Experimental results

Experiments find that Na2H2P2O7(H2O)6 has a density of 1.85 g/cm³.

Experiment gives NaCNO a density of 1.9 g/cm³.

Experiment gives Na2B4O7 (glassy solid) a density of 2.4 g/cm³.

Experiments find that FePO4(H2O)2 (Pbca, strengite, calculated from X-ray cell) has a density of 2.9 g/cm³.

Experiments find that FePO4 (Pbca, ζ) has a density of 2.663 g/cm³.

Experiment gives Ca10B6C2N10 (cubic, X-ray density) a density of 2.5827 g/cm³.

Experiments find that Al (Fm-3m, fcc, commercial purity, 99.5%, 293 K) has a density of 2.71 g/cm³.

Experiments find that KCu7TeO4(SO4)5Cl (P4/ncc, nabokoite, measured specific gravity, zoned natural crystals) has a density of 4.18 g/cm³.

Experiments find that HoB4 (tetragonal) has a density of 6.88 g/cm³.

Experiments find that Cu has a density of 8.8852 g/cm³.

Experiments find that CoSi2 (Fm-3m, CaF2 type) has a density of 4.92 g/cm³.

Experiments find that ThB4 has a density of 8.4 g/cm³.

Experiment gives Rh2Si (Pnma, PbCl2 type) a density of 9.899 g/cm³.

Experiments find that RbOH (284 K) has a density of 3.203 g/cm³.

Experiments find that Ca2(IO3)2CrO4 (P21/c, dietzeite) has a density of 3.617 g/cm³.

Experiment gives Cu2Se (berzelianite) a density of 6.835 g/cm³.